Experiments find that Al (fcc, adiabatic) has a bulk modulus of 74 GPa.
Experiment gives FeS2 (Pa-3, pyrite, pressure derivative assumed 4, 298 K) a bulk modulus of 143 GPa.
Experiment gives CuGaTe2 a bulk modulus of 44 GPa.
Experiments find that KI (Fm-3m, rock salt, adiabatic, 300 K) has a bulk modulus of 12 GPa.
Experiments find that Si3N4 (γ) has a bulk modulus of 300 GPa.
Experiment gives CaO (adiabatic, isotropic average, 300 K) a bulk modulus of 112 GPa.
Experiments find that KI (from single-crystal elastic constants, 298 K) has a bulk modulus of 12 GPa.
Experiment gives Fe3Al (isothermal, 298 K) a bulk modulus of 136 GPa.